## Al4(PO4)3(OH)3 (C2/c, at 589 nm, trolleite, greatest principal value)
Measured results
refractive index: 1.643

## Al4C3 (at 700 nm, approximate value, along c)
Measured results
refractive index: 2.75

## YAlO3 (Ce-doped scintillator)
Measured results
refractive index: 1.97

## Na2Si2O5 (at 589 nm, orthorhombic, greatest principal value)
Measured results
refractive index: 1.518

## Rb2PtF6 (middle principal value)
Measured results
refractive index: 1.541

## CaSiO3 (at 589 nm, parawollastonite, natural, near-ideal composition, least principal value)
Measured results
refractive index: 1.618

## Y3Al5O12 (Nd-doped laser crystal)
Measured results
refractive index: 1.82

## Mg2Al4Si5O18 (Cccm, at 589 nm, cordierite, synthetic, greatest principal value)
Measured results
refractive index: 1.527

## ZnO (at 1000 nm, hexagonal, in the basal plane)
Measured results
refractive index: 1.9435

## CdSiP2 (I-42d, at 632.8 nm, along c, 300 K)
Measured results
refractive index: 3.379

## Ca3ZrSi2O9 (P21/c, at 589 nm, baghdadite, natural, about 11% Ti on Zr site, greatest principal value)
Measured results
refractive index: 1.67

## Au (at 826.6 nm)
Measured results
refractive index: 0.188